composition	static permittivity (measured)
ZnTe (F-43m, zincblende, unclamped)	10.1
Y3Fe5O12 (garnet, microwave substrate)	16